composition	formation enthalpy (experimental) [kcal/mol]
BeO (P63mc, zincite (wurtzite), 298 K)	-149
LaI3 (298 K)	-167.4
NH4NO3 (solid, 298 K)	-87.4
Sb2S3 (antimonite, 298 K)	-34.656
Li2SiF6 (298 K)	-688.9
As2O3 (monoclinic, stable)	-148
As2S3 (orpiment, 298 K)	-22.156
CoI2 (298 K)	-22.2
NiAl3 (orthorhombic)	-38
TlSe (298 K)	-14.65
MgO (periclase)	-143.84
Co3O4 (298 K)	-212
SO3 (298 K)	-108.6
CdGa2O4 (298 K)	-324.1
K2SO4	-338.6
La2O3 (La2O3 type, 298 K)	-458
Li2SO4 (α)	-342.35
YI3 (298 K)	-143.2
NaBr (NaCl type, 298 K)	-86
ScN (298 K)	-75
GeI4 (298.15 K)	-33.9
BaPtCl6 (298 K)	-283.2
SrCO3 (strontianite, 298 K)	-291.9
WO2 (298 K)	-131
MgC2 (298 K)	20
LaTl3 (Pm-3m, AuCu3 type, 298 K)	-43.27
U3O7 (β, 298 K)	-821.1
CaSiO3 (pseudo-wollastonite)	-377.4
Na2ZrSi2O7 (298 K)	-865.93
ICl (P21/c, α, 298 K)	-8.44
AlSb (F-43m, sphalerite, extrapolated from 800 K with constant ΔCp, 298 K)	-12.44
NH4I	-49.3